As measured, Ba(Mn0.5Re0.5)O3 (Fm-3m, (NH4)3FeF6 type ordered perovskite) is found to have a unit cell of a = 8.18 Å. TbCo3B2 (P6/mmm, 298 K) was studied experimentally, and its unit cell equals a = 5.05 Å. As measured, Mn0.96Ti0.03S (α, solubility limit at 1150 C, cation vacancies) is found to have a unit cell of a = 5.21 Å. As measured, Ce2S3 (α (orthorhombic)) is found to have a unit cell of a = 7.51 Å, c = 4.09 Å. As measured, TiO2 (I41/amd, film, anatase, anodized Ti foil, annealed at 723 K) is found to have a unit cell of a = 3.77 Å, c = 9.48 Å. As measured, LaAl2 (Fd-3m, C15) is found to have a unit cell of a = 8.14 Å. Ti7O13 (triclinic Magneli phase, triclinic, alpha 66.70, beta 57.12, gamma 108.50 deg) was studied experimentally, and its unit cell equals a = 5.54 Å, b = 7.13 Å, c = 38.15 Å. As measured, BiI3 (BiI3 type) is found to have a unit cell of a = 7.5 Å, c = 20.68 Å. As measured, Au2MnAl (Fm-3m, powder, Heusler, cooled from 700 C over 6 h) is found to have a unit cell of a = 6.36 Å. Yb2Ni10B5 (298 K) was studied experimentally, and its unit cell equals c = 9.41 Å. As measured, Sm3Ni13B2 (P6/mmm, 298 K) is found to have a unit cell of c = 10.88 Å. As measured, (NH4)4NaP3O10(H2O)4 is found to have a unit cell of a = 11.81 Å, b = 7.29 Å, c = 20.2 Å. As measured, Al3(PO4)2(OH)3(H2O)5 (wavellite) is found to have a unit cell of a = 9.62 Å, b = 17.36 Å, c = 6.99 Å. Al4Ce (orthorhombic) was studied experimentally, and its unit cell equals b = 13 Å. ZrPo (P63/mmc, NiAs type, 298 K) was studied experimentally, and its unit cell equals a = 4.03 Å, c = 6.91 Å. La0.95Mn0.95O3 (film, cubic perovskite, epitaxial film on SrTiO3(100), composition approximate) was studied experimentally, and its unit cell equals a = 3.88 Å.